Measurements on Nd2(SO4)3(H2O)8 (298 K) yield a unit cell of b = 6.837 Å. Measurements on Mg (hcp, 298 K) yield a unit cell of a = 3.209 Å, c = 5.21 Å. By experiment, one obtains for Ca10(PO4)6(OH)2 (P63/m, hydroxylapatite) a unit cell of a = 9.4 Å, c = 6.9 Å. By experiment, one obtains for AgCNO (orthorhombic) a unit cell of a = 3.864 Å, b = 10.722 Å, c = 5.851 Å. By experiment, one obtains for (Al2O3)1.74(GeO2) (ceramic, germanium mullite) a unit cell of a = 7.662 Å, b = 7.787 Å, c = 2.925 Å. Measurements on KHf2(PO4)3 (hexagonal axes) yield a unit cell of a = 8.68 Å, c = 23.71 Å. Measurements on V3Rh (Pm-3n, Cr3Si type (A15)) yield a unit cell of a = 4.786 Å. Measurements on OsB1.2 (P-6m2, WC type, approximate composition) yield a unit cell of a = 2.876 Å, c = 2.871 Å. By experiment, one obtains for Sr4IrO6 (R-3c, K4CdCl6 type) a unit cell of a = 9.734 Å, c = 11.892 Å. Measurements on LiMnSO4F (triplite) yield a unit cell of a = 13.27 Å, b = 6.416 Å, c = 10.039 Å. By experiment, one obtains for Ca2P4O12 (cyclotetraphosphate, triclinic) a unit cell of a = 8.02 Å, b = 10.42 Å, c = 7.2 Å. Measurements on Bi2Sr2CaCu2O8 (I4/mmm) yield a unit cell of a = 3.8 Å, c = 30.8 Å. Measurements on Li0.27Ni0.73O (R3, hexagonal superstructure cell) yield a unit cell of a = 6.02 Å, c = 14.726 Å. Measurements on MnAs (NiAs type) yield a unit cell of a = 3.722 Å, c = 5.699 Å. Measurements on ZnS yield a unit cell of a = 5.406 Å. By experiment, one obtains for PuS (Fm-3m, NaCl type) a unit cell of a = 5.536 Å. Measurements on AlPO4 (hexagonal, 871 to 913 K) yield a unit cell of a = 5.04 Å, c = 11.061 Å. By experiment, one obtains for AgSbO3 (R-3, powder, ilmenite) a unit cell of a = 5.323 Å, c = 16.698 Å. Measurements on Mg5Ga2 (body-centered orthorhombic) yield a unit cell of a = 13.72 Å, b = 7.02 Å, c = 6.02 Å. Measurements on AgLa3SiSe7 (hexagonal) yield a unit cell of a = 10.817 Å, c = 6.064 Å. Measurements on CaFe3Si2O8(OH) (ilvaite) yield a unit cell of a = 8.78 Å, b = 12.99 Å, c = 5.85 Å. By experiment, one obtains for K2LiAlF6 (Fm-3m, cubic elpasolite, high-pressure form) a unit cell of a = 7.865 Å. By experiment, one obtains for Zn0.84Mg0.16Fe(SO4)2(OH)(H2O)7 (zincobotryogen, 293 K) a unit cell of a = 10.504 Å, b = 17.801 Å, c = 7.126 Å. By experiment, one obtains for Lu2Fe17 (P63/mmc, Th2Ni17 type) a unit cell of a = 8.39 Å, c = 8.26 Å.